Values from experiment

composition, source, bond length [Å]
"ZnCl2(NH3)2 (Imma, orthorhombic, for Zn-N)", lab-measured, 2.024
"UGa (Cmcm, orthorhombic, for Ga-Ga)", lab-measured, 2.48
"Na2S (Fm-3m, antifluorite, for Na-S)", lab-measured, 2.82
"V2O3 (R-3c, rhombohedral, shorter of two V-O distances, for V-O)", lab-measured, 1.971
MgSe (for Mg-Se), lab-measured, 2.732
"AgI (ZnS-type, for Ag-I)", lab-measured, 2.81
LiF (for Li-F), lab-measured, 2.013
"TcCl4 (Pbca, shortest, non-bridging Cl, for Tc-Cl)", lab-measured, 2.24